- MnF2 (at 589 nm, orthorhombic, middle principal value): refractive index (measured) 1.49
- TiO2 (P42/mnm, at 589 nm, rutile, along c): refractive index (measured) 2.89
- Ca10(SiO4)3(SO4)3(OH)2 (at 589 nm, hydroxylellestadite, natural mineral, slightly off ideal composition, along c): refractive index (measured) 1.65
- Ca4(AlO2)8(SiO2)8(H2O)16 (at 589 nm, gismondine, middle principal value): refractive index (measured) 1.539
- SiO2 (at 1064 nm, quartz, in the basal plane): refractive index (measured) 1.534
- Sb2O3 (powder, pigment, single average value): refractive index (measured) 2.09
- Y2O3 (average index): refractive index (measured) 1.92
- SrF2 (at 1050 nm): refractive index (measured) 1.433
- Al2O3 (R-3c, at 589 nm, corundum, ruby and sapphire, along c): refractive index (measured) 1.762
- Na2H2P2O7(H2O)6 (at 671 nm, middle principal value): refractive index (measured) 1.4616
- TiO2 (Pbca, brookite, red light, middle principal value): refractive index (measured) 2.542
- AlN: refractive index (measured) 2.1
- NH4H2PO4 (at 633 nm, along c): refractive index (measured) 1.48
- NaAlCO3(OH)2 (at 589 nm, middle principal value): refractive index (measured) 1.537
- Cu2ZnSnS4 (at 193.7 nm, 300 K): refractive index (measured) 1.912
- ZnS (ceramic, at 1000 nm, hot pressed, 298 K): refractive index (measured) 2.2907
- ZnS (at 589.3 nm, cubic, 298 K): refractive index (measured) 2.3683
- Al2SiO5 (at 589 nm, kyanite, triclinic, single value for biaxial crystal): refractive index (measured) 1.722
- H2O (at 535 nm, ice, in the basal plane, 269 K): refractive index (measured) 1.3107
- ZrO2 (film, at 500 nm, evaporated film, typically not fully dense): refractive index (measured) 2.05
- CaTiO(SiO4) (at 589 nm, titanite, anisotropic crystal): refractive index (measured) 1.91
- SiO2 (at 589 nm, β-quartz, greatest principal value): refractive index (measured) 1.54
- BaBr2(H2O)2 (C2/c, at 589 nm, monoclinic, greatest principal value): refractive index (measured) 1.7441
- Ag3AsS3 (at 690 nm, in the basal plane, 293 K): refractive index (measured) 2.96
- ZnO (at 1600 nm, in the basal plane, 298 K): refractive index (measured) 1.9257
- NH4HF2 (Pmna, at 589 nm, greatest principal value, 293 K): refractive index (measured) 1.394
- Zn2(SeO3)Cl2 (Pccn, at 589 nm, sophiite, greatest principal value): refractive index (measured) 1.75
- Cd3In2(GeO4)3 (at 589 nm): refractive index (measured) 1.99
- HgGa2S4 (at 10400 nm, along c, 298 K): refractive index (measured) 2.337
- MnO (Fm-3m, manganosite, green light): refractive index (measured) 2.19
- KAlSi3O8 (P-1, at 589 nm, low microcline, fully ordered Al-Si, approximate, greatest principal value): refractive index (measured) 1.525
- Fe2SiO4 (at 589 nm, fayalite, middle principal value): refractive index (measured) 1.877